Reported measurements

In the laboratory, TaC (Fm-3m, rock-salt) shows a density of 14 g/cm³. In the laboratory, Ba1.6PI0.2 (I-43d, anti-Th3P4 type) shows a density of 4.7 g/cm³. In the laboratory, VOSeO3(H2O) (298 K) shows a density of 3.5 g/cm³. According to lab measurements, Pb3O4 (minium) has a density of 8.8 g/cm³. In the laboratory, AgBr (298 K) shows a density of 6.5 g/cm³. According to lab measurements, K3Co(CN)6 (298 K) has a density of 1.9 g/cm³. According to lab measurements, Gd (hcp, 298 K) has a density of 7.9 g/cm³. According to lab measurements, Na2Fe(CN)5(NO)(H2O)2 (Pnnm, directly measured density) has a density of 1.7 g/cm³. According to lab measurements, Be2SiO4 (R-3, phenakite, mineral specific gravity, rounded) has a density of 3 g/cm³. In the laboratory, LiAlSiO4 (high eucryptite) shows a density of 2.3 g/cm³. According to lab measurements, CaAl2Si6O16(H2O)4 (Pc, yugawaralite) has a density of 2.2 g/cm³. According to lab measurements, Cs2Mo12Se14 (R-3, X-ray density from lattice parameters) has a density of 6.3 g/cm³. According to lab measurements, VN (Fm-3m, B1) has a density of 6 g/cm³. In the laboratory, CuBr shows a density of 5 g/cm³. According to lab measurements, Al (specific gravity relative to water) has a density of 2.7 g/cm³. In the laboratory, La1.98NiO4 (Fmmm, powder, from literature cell parameters, 298 K) shows a density of 7 g/cm³. In the laboratory, Zn4Be3Si3O12S (genthelvite, natural crystal) shows a density of 3.6 g/cm³. In the laboratory, Ce (β, hexagonal, 298 K) shows a density of 6.7 g/cm³. In the laboratory, Mo2N shows a density of 9.5 g/cm³. According to lab measurements, Ba7Ga2Sb6 (cubic, calculated from X-ray cell, 120 K) has a density of 5.5 g/cm³. In the laboratory, SmF3 shows a density of 6.6 g/cm³. In the laboratory, S (solid at melting point, 388.36 K) shows a density of 1.9 g/cm³. According to lab measurements, Dy2Zr2O7 (ceramic, fluorite, theoretical density) has a density of 7.3 g/cm³. According to lab measurements, W (commercial purity, 298 K) has a density of 19 g/cm³. In the laboratory, Pb7Sb8S19 (heteromorphite) shows a density of 5.7 g/cm³. According to lab measurements, K2WO4(H2O)2 has a density of 3.1 g/cm³. According to lab measurements, Na2S2 (P-62m, α, Na2O2 type) has a density of 2 g/cm³. According to lab measurements, S (average of listed range, 298 K) has a density of 2 g/cm³. According to lab measurements, Ho (293 K) has a density of 8.8 g/cm³. In the laboratory, AgBiS2 (matildite, measured density) shows a density of 6.9 g/cm³. In the laboratory, KMgSO4Cl(H2O)2.75 (kainite) shows a density of 2.1 g/cm³. In the laboratory, BaFe7O11 (Y, 298 K) shows a density of 5.4 g/cm³.